[experimental] ZnF2(H2O)4 (at 589 nm, greatest principal value): refractive index = 1.47